Reported measurements

When SiC (ceramic, sintered, typical value) is measured, the density is 3.2 g/cm³.

When YBa2Cu4O8 (Cmmm) is measured, the density is 6.1 g/cm³.

Researchers measured Al2SiO5 (sillimanite) and found that its density is 3.247 g/cm³.

When BN (cubic) is measured, the density is 3.45 g/cm³.

When U3Si2 (tetragonal, theoretical density) is measured, the density is 12.2 g/cm³.

Researchers measured MgSiO3 (orthorhombic perovskite) and found that its density is 4.108 g/cm³.

When Co(NH3)6Cl3 (monoclinic) is measured, the density is 1.707 g/cm³.

When CsSCN (Pnma, orthorhombic) is measured, the density is 2.98 g/cm³.